Experimental results

- Hg0.7Cd0.3Te (n-type, electron density at most 5e13 cm-3, 77 K): electron mobility (measured) 4 m²/(V s)
- ZnTe: electron mobility (measured) 0.03 m²/(V s)
- Ge (78 K): electron mobility (measured) 4.5 m²/(V s)
- PbSe (4.2 K): electron mobility (measured) 14 m²/(V s)